[experimental] K3Li2Nb5O15 (at 633 nm, r13, unclamped): Pockels coefficient = 8.9 pm/V
[experimental] Ba0.25Sr0.75Nb2O6 (at 633 nm, tetragonal, r13, unclamped (low frequency)): Pockels coefficient = 67 pm/V
[experimental] Pb0.88La0.12(Zr0.40Ti0.60)0.97O3 (ceramic, effective linear coefficient r_c, poled PLZT 12/40/60): Pockels coefficient = 120 pm/V
[experimental] CdTe (at 27950 nm, r41, unclamped, magnitude only): Pockels coefficient = 5 pm/V
[experimental] LiNbO3 (at 633 nm, trigonal (3m), r33, unclamped): Pockels coefficient = 31 pm/V
[experimental] KH2PO4 (at 633 nm, r41, adiabatic, about 10 kHz): Pockels coefficient = 8.6 pm/V
[experimental] BaTiO3 (P4mm, tetragonal, r13, clamped): Pockels coefficient = 8 pm/V
[experimental] LiNbO3 (at 1150 nm, r22, unclamped, single domain): Pockels coefficient = 5.3 pm/V
[experimental] BaTiO3 (tetragonal, r51, clamped, 295 K): Pockels coefficient = 820 pm/V
[experimental] HgS (at 633 nm, trigonal (class 32), r41, clamped): Pockels coefficient = 1.4 pm/V
[experimental] RbH2AsO4 (at 546 nm, r63): Pockels coefficient = 13 pm/V
[experimental] SrB4O7 (at 633 nm, r23 (printed r223), 295 K): Pockels coefficient = 0.78 pm/V
[experimental] InP (unclamped, 298 K): Pockels coefficient = 1.45 pm/V
[experimental] LiTaO3 (effective rc = r33-(n1/n3)^3 r13, clamped): Pockels coefficient = 24 pm/V
[experimental] ZnTe (at 633 nm, zincblende, r41, clamped): Pockels coefficient = 4.3 pm/V
[experimental] Bi12SiO20 (I23, sillenite, r41): Pockels coefficient = 4.31 pm/V
[experimental] Gd2(MoO4)3 (r23, unclamped): Pockels coefficient = -2.31 pm/V
[experimental] LiNbO3 (at 1000 nm, r33): Pockels coefficient = 30.8 pm/V
[experimental] KH2PO4 (r14, unclamped, 298 K): Pockels coefficient = -8.3 pm/V
[experimental] BaTiO3 (at 632.8 nm, tetragonal, r42, unclamped): Pockels coefficient = 1300 pm/V
[experimental] LiTaO3 (at 600 nm, r13): Pockels coefficient = 7.9 pm/V
[experimental] BaTiO3 (r33, tetragonal 4mm): Pockels coefficient = 80 pm/V
[experimental] Sr0.6Ba0.4Nb2O6 (film, at 633 nm, r33, epitaxial film on Pt/MgO): Pockels coefficient = 38.9 pm/V
[experimental] KNbO3 (orthorhombic, r42): Pockels coefficient = 380 pm/V
[experimental] Pb0.92La0.08(Zr0.65Ti0.35)0.98O3 (ceramic, perovskite, linear coefficient): Pockels coefficient = 523 pm/V
[experimental] KNbO3 (at 632.8 nm, mm2, r42, unclamped): Pockels coefficient = 450 pm/V
[experimental] Ba2NaNb5O15 (orthorhombic tungsten bronze, r33): Pockels coefficient = 59 pm/V
[experimental] ZnS (P63mc, at 633 nm, wurtzite, r13, clamped): Pockels coefficient = -0.92 pm/V
[experimental] Ba2NaNb5O15 (orthorhombic, r13, magnitude only, sign not determined): Pockels coefficient = 15 pm/V